- Al2O3 (rhombohedral): melting point (measured) 2030 °C
- Cd2SnS4 (incongruent): melting point (measured) 785 °C
- Cu2ZnSnS4 (kesterite, incongruent, to melt + sphalerite): melting point (measured) 991 °C
- CdI2 (CdI2 type): melting point (measured) 387 °C
- WC (hexagonal): melting point (measured) 2780 °C
- ZnTe: melting point (measured) 1300 °C
- CuAl2 (θ): melting point (measured) 591 °C
- Mg: melting point (measured) 650.3 °C
- Y2Si2O7 (Ce-doped): melting point (measured) 1775 °C
- Na2HfCl6: melting point (measured) 680 °C
- LiEuH3: melting point (measured) 760 °C
- TlTiOPO4: melting point (measured) 1035 °C
- Rb2MgF4: melting point (measured) 792 °C
- AgVO3: melting point (measured) 470 °C
- PbF4 (approximate): melting point (measured) 600 °C
- SbCl5: melting point (measured) 2.8 °C
- Pt3Sc (Pm-3m, L1_2): melting point (measured) 1850 °C
- Al3Ni (incongruent): melting point (measured) 842 °C
- Zn (on melting): melting point (measured) 419 °C
- GaAs (approximate): melting point (measured) 1250 °C
- Cu(NO3)2(H2O)6: melting point (measured) 24 °C
- Li2WO4: melting point (measured) 735 °C
- AlAuTi (P63/mmc, InNi2 type, congruent): melting point (measured) 1180 °C
- Pb4SeBr6 (incongruent (peritectic)): melting point (measured) 383 °C